CuClTe2 (monoclinic) was studied experimentally, and its unit cell equals a = 8.168 Å, c = 15.187 Å.
Sc3TaO7 (pyrochlore-type cell, probably defect fluorite structure) was studied experimentally, and its unit cell equals a = 9.96 Å.
Th2N2(NH) was studied experimentally, and its unit cell equals a = 7.167 Å, b = 3.86 Å, c = 6.242 Å.
As measured, CaHAsO4(H2O)2 (pharmacolite) is found to have a unit cell of a = 5.975 Å, b = 15.434 Å, c = 6.28 Å.
MoMn2 (tetragonal) was studied experimentally, and its unit cell equals a = 9.1 Å, c = 4.74 Å.
Ca (P63/mmc, hcp, Mg type) was studied experimentally, and its unit cell equals a = 3.99 Å.
Sr(Mn0.5Re0.5)O3 (Fm-3m, (NH4)3FeF6 type) was studied experimentally, and its unit cell equals a = 8.01 Å.
As measured, Ni2PSn (Ni2PSn type, annealed at 700 °C, in Ni-P-Sn multiphase sample) is found to have a unit cell of a = 12.82 Å.
SnSb (R-3m, trigonal) was studied experimentally, and its unit cell equals a = 4.325 Å, c = 5.346 Å.
NH4H2AsO4 (298 K) was studied experimentally, and its unit cell equals c = 7.72 Å.
As measured, Bi2S3 (orthorhombic) is found to have a unit cell of a = 11.316 Å, b = 3.971 Å, c = 11.178 Å.
TiAs2 (TiAs2 type) was studied experimentally, and its unit cell equals c = 3.5 Å.
CdY4S7 (monoclinic) was studied experimentally, and its unit cell equals a = 12.82 Å.
As measured, Cu7S5 (anilite) is found to have a unit cell of a = 7.89 Å, b = 7.84 Å, c = 11.01 Å.
As measured, Ba2Si3O8 is found to have a unit cell of a = 12.46 Å, b = 4.687 Å, c = 13.95 Å.
As measured, BaIrO3 (5H, synthesised at high pressure) is found to have a unit cell of a = 9.955 Å.
As measured, Bi4Ti3O12 (ceramic, orthorhombic) is found to have a unit cell of a = 5.45 Å, b = 5.411 Å, c = 32.817 Å.
As measured, Pb6Sb14S27 (P63, 298 K) is found to have a unit cell of a = 22.15 Å, c = 4.33 Å.
As measured, Fe2TiO5 (pseudobrookite, monoclinic) is found to have a unit cell of a = 22.23 Å, b = 3.73 Å, c = 9.8 Å.
As measured, Cu2CoGeS4 (tetragonal) is found to have a unit cell of a = 5.296 Å.
Ta4C3 (hexagonal) was studied experimentally, and its unit cell equals a = 3.116 Å, c = 30 Å.
As measured, MnCO3 (R-3c, G0_1 (calcite type)) is found to have a unit cell of a = 4.75 Å, c = 15.65 Å.
AuCl (I41/amd, tetragonal) was studied experimentally, and its unit cell equals a = 6.743 Å, c = 8.694 Å.
As measured, Rh2Si (C23) is found to have a unit cell of a = 5.37 Å, b = 3.935 Å, c = 7.36 Å.
As measured, Ba2Fe2F8 is found to have a unit cell of a = 4.234 Å, b = 14.856 Å, c = 5.837 Å.
K0.67NbSe2 (powder, η, alkali content x approximately 2/3) was studied experimentally, and its unit cell equals a = 3.48 Å, c = 17.04 Å.
CuBiMg (cubic fluorite-like) was studied experimentally, and its unit cell equals a = 6.256 Å.
Mn4Be3(SiO4)3S (helvine) was studied experimentally, and its unit cell equals a = 8.25 Å.
As measured, Pb3(VO4)2 (monoclinic, below 100 C) is found to have a unit cell of a = 13.97 Å, b = 5.89 Å, c = 9.39 Å.
As measured, Na2RbC60 (fcc) is found to have a unit cell of a = 14.028 Å.
As measured, KMnF3 (monoclinic, distorted perovskite, pseudocubic perovskite cell, 78 K) is found to have a unit cell of a = 4.168 Å.
CoPdO2 (R-3m, delafossite) was studied experimentally, and its unit cell equals a = 2.83 Å, c = 17.743 Å.